{"formula": "Mo2C (orthorhombic, along a, 298 K)", "source": "measured", "linear thermal expansion coefficient [10⁻⁶/K]": 4.9}
{"formula": "Ca0.9Sr0.1F2 (Fm-3m, powder, fluorite, 438 K)", "source": "measured", "linear thermal expansion coefficient [10⁻⁶/K]": 18.15}
{"formula": "CeSi (873 to 1173 K)", "source": "measured", "linear thermal expansion coefficient [10⁻⁶/K]": 14.5}
{"formula": "Cu0.805Zn0.195 (Fm-3m, α (fcc), 273 to 573 K)", "source": "measured", "linear thermal expansion coefficient [10⁻⁶/K]": 19.1}
{"formula": "Al (800 K)", "source": "measured", "linear thermal expansion coefficient [10⁻⁶/K]": 33.5}
{"formula": "Al2O3 (R-3c, polycrystal, α, 5 μm grain size)", "source": "measured", "linear thermal expansion coefficient [10⁻⁶/K]": 4.9}
{"formula": "Bi (along c, 298 K)", "source": "measured", "linear thermal expansion coefficient [10⁻⁶/K]": 17.4}
{"formula": "Al2O3 (corundum, along c)", "source": "measured", "linear thermal expansion coefficient [10⁻⁶/K]": 6.6}
{"formula": "BaPrFe2O6 (oxygen-deficient (O6-δ), below about 250 °C, before chemical expansion onset)", "source": "measured", "linear thermal expansion coefficient [10⁻⁶/K]": 13.4}
{"formula": "Mg (in the basal plane, 20 K)", "source": "measured", "linear thermal expansion coefficient [10⁻⁶/K]": 0.36}
{"formula": "ZrN (298 to 1273 K)", "source": "measured", "linear thermal expansion coefficient [10⁻⁶/K]": 6.5}
{"formula": "Si3N4 (α, 293 K)", "source": "measured", "linear thermal expansion coefficient [10⁻⁶/K]": 1.92}
{"formula": "VC (cubic face-centered, 293 to 2073 K)", "source": "measured", "linear thermal expansion coefficient [10⁻⁶/K]": 7.2}
{"formula": "BeO (ceramic, ceramic of 2.80 g/cm3, 298 to 973 K)", "source": "measured", "linear thermal expansion coefficient [10⁻⁶/K]": 8.4}
{"formula": "AlAs (300 K)", "source": "measured", "linear thermal expansion coefficient [10⁻⁶/K]": 5.2}
{"formula": "Au (fcc, 273 to 373 K)", "source": "measured", "linear thermal expansion coefficient [10⁻⁶/K]": 14.1}